Experimental results

composition	thermal conductivity (measured) [W/(m K)]
Ba8Ga16Sn30 (I-43m, type VIII clathrate, lattice part, approximate, near room temperature, 298 K)	0.7
Cu0.893Ni0.107 (composition converted from wt%, 293 K)	58
Ta (polycrystal, 298 K)	53
Bi0.5Sb1.5Te3 (with 4 wt% excess Te and 1 wt% Se added, total conductivity, 298 K)	1.4
Pt	72
NaAlSi2O6 (C2/c, jadeite)	6.7
Bi2Sr2Ca2Cu3O10 (ceramic, Bi-2223, sintered, 150 K)	3.3
Al68.5Pd22.9Re8.6 (icosahedral quasicrystal, 298 K)	1.2
Pb (73 K)	41
Se (grey, 298 K)	3
LuCo4Sb12 (filled skutterudite, approximate, preliminary result, metastable phase from annealed multilayers, 300 K)	1.4
Be2C (423 K)	52
Pt (373 K)	73
SiC (ceramic, indicative value, 1273 K)	50
MoSi2 (tetragonal)	59
Ag (>99.9% purity, annealed, 273 to 373 K)	418